Values from experiment

- Si3N4 (ceramic, hot-pressed, MgO additive, 298 K): Young's modulus (lab-measured) 315 GPa
- Ti (tensile): Young's modulus (lab-measured) 106 GPa